- ErH3 (hexagonal (hcp metal sublattice)): unit cell (measured) a = 3.62 Å, c = 6.53 Å
- CdMo6Se8 (Chevrel phase, rhombohedral, hexagonal axes): unit cell (measured) a = 9.765 Å, c = 11.178 Å
- PdZrSi (Co2Si type): unit cell (measured) a = 6.59 Å, b = 3.89 Å, c = 7.57 Å
- SrMgSi: unit cell (measured) a = 7.78 Å, b = 4.56 Å, c = 8.49 Å
- NaBF4 (high-temperature rhombohedral, high-temperature form): unit cell (measured) a = 14.69 Å, c = 17.39 Å
- La0.7Ca0.3MnO3 (film, orthorhombic, LaMnO3 type, as-deposited 2.0 um oriented film on LaAlO3): unit cell (measured) c = 7.784 Å
- Sc6Ni18Ge11 (Sc6Ni18Si11 type): unit cell (measured) a = 18.322 Å, b = 12.461 Å, c = 8.191 Å
- Sm (rhombohedral): unit cell (measured) a = 3.63 Å, c = 26.21 Å
- Ba3.75Nd9.5Ti18O54 (ceramic, orthorhombic, c-doubled cell): unit cell (measured) a = 12.252 Å, b = 22.316 Å, c = 7.66 Å
- MgSiO3 (high clinoenstatite, triclinic): unit cell (measured) a = 10 Å, b = 8.934 Å
- N2H6Cl2 (solid, cubic): unit cell (measured) a = 7.89 Å
- CuAlTe2 (I-42d, chalcopyrite, 298 K): unit cell (measured) a = 5.96 Å, c = 11.77 Å
- VC0.89 (Fm-3m, B1, quenched, disordered, 298 K): unit cell (measured) a = 4.166 Å
- PbI2 (hexagonal): unit cell (measured) a = 4.54 Å
- CaPd(CN)4(H2O)5 (orthorhombic cell): unit cell (measured) a = 17.33 Å, b = 19.29 Å, c = 6.84 Å
- Cu (Fm-3m, powder, fcc, mean over eight powder lines): unit cell (measured) a = 3.612 Å
- UOs2 (Fd-3m, C15): unit cell (measured) a = 7.514 Å
- FeZnAlO4 (Fd-3m, spinel): unit cell (measured) a = 8.21 Å
- U2Pt2In (P4/mbm, U3Si2 type): unit cell (measured) a = 7.654 Å, c = 3.725 Å
- Pb(Zn0.333Nb0.667)0.2(Zr0.5Ti0.5)0.8O3 (ceramic, tetragonal perovskite, doped with 0.1 wt% CoCO3, coexists with rhombohedral phase): unit cell (measured) a = 3.996 Å, c = 4.033 Å
- In2Zn3O6 (R-3m, (1,3)-type): unit cell (measured) a = 3.355 Å, c = 42.52 Å
- Ag0.82La3SnS7 (hexagonal, 533 K): unit cell (measured) a = 10.408 Å, c = 6.05 Å
- Pd3P (Fe3C type, Pd-rich limit): unit cell (measured) a = 5.645 Å, b = 7.558 Å, c = 5.071 Å
- RhBi3 (NiBi3 type, metastable phase): unit cell (measured) a = 9.027 Å, b = 4.24 Å, c = 11.522 Å
- ZnS (9R): unit cell (measured) a = 3.82 Å, c = 28.08 Å
- Zn7(OH)3(VO4)3SO4 (P63mc): unit cell (measured) a = 12.813 Å, c = 5.143 Å
- BaUO3.3 (perovskite, oxidised in air, interstitial excess oxygen): unit cell (measured) a = 4.392 Å
- YS (cubic): unit cell (measured) a = 5.466 Å
- SeO2 (P42/mbc, tetragonal): unit cell (measured) a = 8.364 Å, c = 5.064 Å
- La1.8Ca0.2CuO4 (tetragonal, nominal O4, 298 K): unit cell (measured) a = 3.79 Å, c = 13.159 Å
- Sr4Ni3O9 (P321): unit cell (measured) a = 9.447 Å, c = 7.825 Å
- CeO2 (Fm-3m, powder, fluorite): unit cell (measured) a = 5.412 Å